Experimental results

- GaN (film, donor level of C on N site, p-type Mg-doped, for C): defect level above the valence band (experimental) 0.29 eV
- Ge (acceptor, lower level, for Ni): defect level above the valence band (experimental) 0.23 eV
- SrTiO3 (acceptor, approximate, for Fe, 973 K): defect level above the valence band (experimental) 0.6 eV
- Si (double acceptor, lower level, for Zn): defect level above the valence band (experimental) 0.31 eV
- InP (deep acceptor, Co3+/Co2+, for Co): defect level above the valence band (experimental) 0.32 eV
- Cd0.1Zn0.9Se (Cr 2+/1+ level, optical ionization energy from fit to photoionization spectrum, for Cr, 4 K): defect level above the valence band (experimental) 2.215 eV
- Si (film, B2 line, Si-implanted epitaxial Si annealed at 600 C, for self-interstitial cluster): defect level above the valence band (experimental) 0.52 eV
- Si (acceptor, binding energy, for In): defect level above the valence band (experimental) 0.16 eV
- Ge (for Ni): defect level above the valence band (experimental) 0.22 eV
- Si (for Ba): defect level above the valence band (experimental) 0.52 eV
- Si (double acceptor, Zn 2-/1- level when unoccupied, optical threshold, for Zn): defect level above the valence band (experimental) 0.58 eV
- Si (donor, heat-treatment centre attributed mostly to Fe, for Fe): defect level above the valence band (experimental) 0.4 eV
- Si (for Rh): defect level above the valence band (experimental) 0.52 eV
- Si (double acceptor level, optical threshold, for Zn, 80 K): defect level above the valence band (experimental) 0.58 eV
- GaN (deep acceptor, approximate value, for Cd): defect level above the valence band (experimental) 0.5 eV
- Hg0.61Cd0.39Te (film, acceptor, Sb-doped LPE layer, absorption peak, for Hg vacancy): defect level above the valence band (experimental) 0.0108 eV
- Si (quenched, float zone, for Ag): defect level above the valence band (experimental) 0.38 eV
- GaP (acceptor, approximate, for Cd): defect level above the valence band (experimental) 0.1 eV
- C (Fd-3m, diamond, acceptor, synthetic crystals, for B): defect level above the valence band (experimental) 0.35 eV
- GaN (acceptor, approximate, activated by electron beam irradiation, for Mg): defect level above the valence band (experimental) 0.16 eV
- GaN (C on N site with interstitial H, for C-H complex): defect level above the valence band (experimental) 0.15 eV
- SiC (P63mc, 4H, donor, (+/0) transition, approximate, for C vacancy): defect level above the valence band (experimental) 1.47 eV
- Ge (acceptor, for Ag, 300 K): defect level above the valence band (experimental) 0.38 eV
- Ge (double acceptor, first ionization, for Zn): defect level above the valence band (experimental) 0.03 eV
- GaAs (acceptor, deep, for Ni): defect level above the valence band (experimental) 0.21 eV
- GaAs (acceptor, Ga site, for Zn): defect level above the valence band (experimental) 0.03 eV
- Ge (second level of double acceptor, quenched-in, for vacancy): defect level above the valence band (experimental) 0.2 eV
- Si (<100> pair, metastable at room temperature, for Fe-Ga pair): defect level above the valence band (experimental) 0.14 eV
- GaP (acceptor, neutral to singly ionized, substitutional metal site, for Fe): defect level above the valence band (experimental) 0.7 eV
- C (diamond, acceptor, hole binding energy, for B): defect level above the valence band (experimental) 0.37 eV
- CdTe (Ge2+/3+ level, approximate value, for Ge): defect level above the valence band (experimental) 0.6 eV
- Si (ion-implanted, for V): defect level above the valence band (experimental) 0.4 eV